Experimental results

By experiment, one obtains for La (300 K) a bulk modulus of 24 GPa.
Measurements on BaCO3 (witherite, isothermal, pressure derivative assumed 4) yield a bulk modulus of 50 GPa.
By experiment, one obtains for Cu0.9829Ge0.0171 a bulk modulus of 133 GPa.
By experiment, one obtains for KPb2Nb5O15 (orthorhombic, Hill average of single-crystal constants, adiabatic, 298 K) a bulk modulus of 77 GPa.
Measurements on CsN3 yield a bulk modulus of 18 GPa.
Measurements on Ho (P63/mmc, hcp) yield a bulk modulus of 40 GPa.
Measurements on (ZrO2)0.88(Y2O3)0.12 (Fm-3m, cubic, typical composition, 12% yttria) yield a bulk modulus of 205 GPa.
Measurements on NaCl (rock salt) yield a bulk modulus of 24 GPa.
Measurements on CsCl (Pm-3m, CsCl structure, 298 K) yield a bulk modulus of 18 GPa.
By experiment, one obtains for Ta4AlC3 (β (MAX 413)) a bulk modulus of 261 GPa.
By experiment, one obtains for BC2N (cubic, extrapolated to zero pressure, 298 K) a bulk modulus of 282 GPa.
Measurements on SrTiO3 (adiabatic) yield a bulk modulus of 174 GPa.
Measurements on TiO2 yield a bulk modulus of 214 GPa.
By experiment, one obtains for Ta (from single-crystal elastic constants, 453 K) a bulk modulus of 188 GPa.
By experiment, one obtains for InP (F-43m, zincblende) a bulk modulus of 72 GPa.
Measurements on LuFe2O4 (Pm, powder, M2 monoclinic high-pressure form, high-pressure phase, B0' fixed at 4, 473 K) yield a bulk modulus of 153 GPa.
Measurements on BeO (P63mc, wurtzite, isothermal, Hill average from single-crystal constants, 298 K) yield a bulk modulus of 248 GPa.
Measurements on KCl (Fm-3m, rock salt, adiabatic, 298 K) yield a bulk modulus of 18 GPa.
By experiment, one obtains for PbS a bulk modulus of 53 GPa.
Measurements on Fe2O3 (R-3c, hematite, isothermal) yield a bulk modulus of 225 GPa.
Measurements on Ag0.9647Zn0.0353 (from (C11+2C12)/3) yield a bulk modulus of 101 GPa.
By experiment, one obtains for Na0.396K0.005Mg0.537Ca0.550Fe0.072Cr0.022Ti0.007Mn0.001Al0.433Si1.971O6 (C2/c, omphacite, adiabatic, Voigt-Reuss-Hill average, hydrous ~710 ppm water, 298 K) a bulk modulus of 125 GPa.
Measurements on Dy (α, hexagonal) yield a bulk modulus of 40 GPa.
Measurements on CaTe (Fm-3m, rock-salt) yield a bulk modulus of 42 GPa.
Measurements on Na8Cl2Al6Si6O24 (sodalite) yield a bulk modulus of 52 GPa.
By experiment, one obtains for Pb0.05Sn0.95Te (Fm-3m, NaCl type, 298 K) a bulk modulus of 41 GPa.
Measurements on Th (298 K) yield a bulk modulus of 57 GPa.
By experiment, one obtains for Ne (solid, 5 K) a bulk modulus of 1.1 GPa.
By experiment, one obtains for WSe2 a bulk modulus of 72 GPa.
By experiment, one obtains for KBr a bulk modulus of 15 GPa.
Measurements on RbI (Fm-3m, rock salt, isothermal, 300 K) yield a bulk modulus of 10 GPa.
By experiment, one obtains for SiO2 (P42/mnm, stishovite, isothermal, based on K' = 6) a bulk modulus of 288 GPa.